Experimental results

[experimental] Cu0.772Al0.182Be0.046: density = 7420 kg/m³
[experimental] Mg2SiO4 (Pnma, forsterite (olivine)): density = 3221.7 kg/m³
[experimental] V (at STP): density = 6100 kg/m³
[experimental] ICl3 (288 K): density = 3117 kg/m³
[experimental] Si (n-type, 300 K): density = 2328 kg/m³
[experimental] MgCl2 (hexagonal, 298 K): density = 2320 kg/m³
[experimental] Ti (>99% purity): density = 4510 kg/m³
[experimental] Na0.47Ca0.53Al1.53Si2.47O8 (plagioclase): density = 2690 kg/m³